[experimental] TiOCl (FeOCl type): unit cell = a = 3.786 Å, b = 3.361 Å, c = 8.045 Å
[experimental] Ba8.01Ga16.41Sn29.04Sb0.55 (I-43m, 2.9e+19 carriers per cm³, type-VIII clathrate, 300 K): unit cell = a = 11.598 Å